composition	density (experimental) [g/cm³]
Th (fcc (α))	11.7
Mg (P63/mmc, hcp, 293 K)	1.737
AlN (theoretical density)	3.2
Cs2MnGe3S8 (monoclinic, calculated from X-ray cell)	3.337
Si3N4 (film, pyrolytic from SiH4/NH3 at 1000 C)	3.1
LiMgN (antifluorite type)	2.41
Ho2O2S	8.02
K2Mg(SO4)2(H2O)6 (P21/c, picromerite)	2.028
LiNiVO4 (Fd-3m, spinel)	4.328
Fe0.944O (Fm-3m, rock-salt)	5.725
Mg(PH2O2)2(H2O)6 (285 K)	1.591
La (298 K)	6.162